Measured properties

Measurements on Ba0.60K0.40BiO3 (grown from molten KOH) yield a superconducting temperature of 30 K.

By experiment, one obtains for UBe13 (approximate) a superconducting temperature of 0.9 K.

By experiment, one obtains for V3Au (Pm-3n, A-15, long-range order parameter 0.99) a superconducting temperature of 3.2 K.

By experiment, one obtains for Nb3Rh (Pm-3n, A15) a superconducting temperature of 2.6 K.